Laboratory data

compound	density (experimental) [g/cm³]
Th (fcc, 293 K)	11.66
BaZrO3 (perovskite type)	6.232
BaK2(CrO4)2	3.63
AsSe9 (amorphous)	4.4